Q: What Young's modulus has been measured for C (amorphous, film, diamond-like carbon, sputtered at 500 C, 200 W, on Al)?
A: 111.2 GPa.

Q: What Young's modulus has been measured for Si (film, n+ polysilicon, 298 K)?
A: 201 GPa.

Q: What Young's modulus has been measured for Mn (293 K)?
A: 200 GPa.

Task: give the experimental result for Nb2O5 (ceramic, extrapolated to zero porosity, 298 K).
Answer: Young's modulus 171 GPa

Q: What Young's modulus has been measured for Tc (P63/mmc, polycrystal, hcp, 298 K)?
A: 318 GPa.

Task: give the experimental result for CaCO3 (in the basal plane).
Answer: Young's modulus 88.25 GPa

Q: What Young's modulus has been measured for SiC (ceramic, ceramic grade SiC-3)?
A: 410 GPa.

Q: What Young's modulus has been measured for Al2O3 (ceramic, 99.9% alumina, commercial grade)?
A: 386 GPa.

Task: give the experimental result for Mg.
Answer: Young's modulus 46 GPa

Q: What Young's modulus has been measured for As?
A: 39 GPa.

Task: give the experimental result for TiC (Fm-3m, NaCl type, 296 K).
Answer: Young's modulus 497 GPa

Task: give the experimental result for Au (polycrystal, drawn, 298 K).
Answer: Young's modulus 79.74 GPa

Q: What Young's modulus has been measured for Fe (99.9+% purity, 293 K)?
A: 196 GPa.

Task: give the experimental result for Cu.
Answer: Young's modulus 116.7 GPa

Task: give the experimental result for Al2O3 (ceramic, >99% dense, spark plasma sintered).
Answer: Young's modulus 398 GPa

Task: give the experimental result for Ti3SiC2 (P63/mmc, film, indentation modulus, levelled-out value at higher loads, ~0.6 um film; higher at low load).
Answer: Young's modulus 280 GPa